composition, source, melting point [K]
SiO2 (cristobalite), measured, 2000
CoO (approximate), measured, 2080